Values from experiment

compound	shear modulus (lab-measured) [GPa]
HfC (average shear modulus)	186